Experimental results

formula	unit cell (experimental)
Bi2Sr2CaCu2O8 (film, strongly oxygen-reduced, annealed at 0.001 hPa O2, 500 C)	c = 30.87 Å
Mg2Gd8Si6O26 (apatite)	a = 9.33 Å, c = 6.75 Å
WSe2 (trigonal prismatic coordination)	a = 3.29 Å
ZrS2 (hexagonal)	a = 3.66 Å
LuRh2 (Fd-3m, C15)	a = 7.4 Å
La2SrCu2O6	a = 3.86 Å, c = 19.94 Å
YSi (orthorhombic)	a = 4.26 Å, b = 10.54 Å, c = 3.83 Å
Ni72.3P20.6Sn7.2 (Fm-3m, T2, C6Cr23 type, composition by EDX/WDS, annealed at 850 C)	a = 11.11 Å
LiNbO3 (film, strained film on c-plane sapphire, grown at 675 C, uncertainty 0.06 A, 298 K)	a = 5.22 Å
Sn (I41/amd, A5, 293 K)	a = 5.82 Å, c = 3.17 Å
Nd(Co0.67Fe0.33)9Si2 (I41/amd, polycrystal, BaCd11-derived tetragonal, along c)	c = 6.4 Å
CaTiO3 (orthorhombic perovskite, phase below 600 C)	a = 5.37 Å, b = 7.64 Å, c = 5.44 Å
Ca2Al(OH)6NO3(H2O)2	a = 5.74 Å, c = 8.6 Å
CuFeS2 (I-42d, chalcopyrite)	a = 5.29 Å, c = 10.42 Å
TlAsS2 (lorandite)	a = 12.25 Å, b = 11.31 Å, c = 6.1 Å
InN (hexagonal)	a = 3.53 Å, c = 5.69 Å
ZrSiO4 (zircon)	a = 6.58 Å, c = 5.93 Å
Ca3SnO (Pm-3m, antiperovskite)	a = 4.83 Å
P (Hittorf's (purple), monoclinic)	a = 9.21 Å, b = 9.15 Å, c = 22.6 Å
AgBiSe2 (halite, high-temperature phase)	a = 5.82 Å
CoSn(SO4)3 (powder, rhombohedral)	a = 8.23 Å, c = 22.83 Å
Na12Mg7(SO4)13(H2O)15 (löweite)	a = 18.96 Å, c = 13.47 Å
NiO	a = 4.18 Å
Ti0.575Rh0.425 (Pm-3m, CsCl type)	a = 3.1 Å
Ag4SnGe2S7 (monoclinic, 153 K)	a = 11.34 Å, b = 6.97 Å, c = 15.49 Å
Bi2Sr2CaCu2O8 (orthorhombic)	b = 5.41 Å, c = 30.78 Å
Ga (orthorhombic, 297 K)	a = 4.52 Å, b = 4.53 Å, c = 7.66 Å
Fe0.7Al0.3 (powder, bcc, mechanically alloyed, nanocrystalline, approximate value for all compositions, 298 K)	a = 2.91 Å
Na2.74(H3O)0.26La0.68Eu0.32Si6O15(H2O)2.25	a = 7.39 Å, b = 30.87 Å, c = 7.13 Å
NbSi2 (powder, hexagonal)	a = 4.79 Å, c = 6.58 Å
Fe0.953O (defect rock salt)	a = 4.31 Å
PbWO4 (I41/a, PbWO4-I, scheelite type)	a = 5.46 Å, c = 12.05 Å